Experimental results

Experiments find that TlBiS2 (R-3m, rhombohedral) has a unit cell of a = 4.15 Å.